Measured properties

As measured, RbH (fcc, for Rb-H) is found to have a bond length of 3 Å.